UTe3O9 (cliffordite) was studied experimentally, and its density equals 6.57 g/cm³. As measured, HBO2 is found to have a density of 2.49 g/cm³. As measured, YAlO3 (Pnma, orthorhombic, undoped) is found to have a density of 5.35 g/cm³. As measured, SnO (specific gravity) is found to have a density of 6.53 g/cm³.